Values from experiment

composition, source, cohesive energy [kJ/mol]
"Sb (heat of atomization at 298 K, 298 K)", experimental, 259
LaP, experimental, 1050
"Mg (heat of atomization at 25 C, 298 K)", experimental, 146
"Si (enthalpy of formation of monatomic gas at 298 K, 298 K)", experimental, 452
"Pa (standard sublimation enthalpy, 298 K)", experimental, 563
Pt (sublimation enthalpy), experimental, 565.6
Al (heat of sublimation), experimental, 330.1
"Ca (enthalpy of atomization at 298 K, 298 K)", experimental, 178
"Na (Im-3m, bcc, standard enthalpy of atomization at 298 K, 298 K)", experimental, 107
"Sm (heat of sublimation at 25 C, 298 K)", experimental, 206.7
Be (latent heat of sublimation), experimental, 320.54
"K (enthalpy of atomisation at 298.15 K, 298 K)", experimental, 89.6
CoO, experimental, 937
"Nd (enthalpy of atomization at 298.15 K, 298.15 K)", experimental, 327.6
Lu (enthalpy of atomisation), experimental, 427.6
Au (bulk heat of sublimation), experimental, 368.2
K2Cr2O7 (298 K), experimental, 4777.4
CrS, experimental, 824
"La (enthalpy of atomisation at 298 K, 298 K)", experimental, 429.7
Si (enthalpy of atomization), experimental, 439
"Na (standard atomisation enthalpy at 298 K, 298.15 K)", experimental, 108.7
Ca (enthalpy of atomisation), experimental, 178.2
"Sn (enthalpy of formation of monatomic gas at 298 K, 298 K)", experimental, 302.1
"Tm (sublimation enthalpy at 25 C, 298 K)", experimental, 244.28
"Pd (atomization enthalpy at 298 K, not 0 K, 298 K)", experimental, 376.6
"Fe (Im-3m, α, A2 (bcc), enthalpy of sublimation at 298 K, 298 K)", experimental, 415.5
"ZnS (enthalpy at 298 K, per formula unit, 298.15 K)", experimental, 615.51
"Ac (atomisation enthalpy at 298 K, 298 K)", experimental, 406
"Pb (Fm-3m, fcc)", experimental, 196.78
"Th (Fm-3m, fcc)", experimental, 572.34
"Rh (standard enthalpy of atomisation, 298 K)", experimental, 556
Pb (standard enthalpy of atomisation), experimental, 196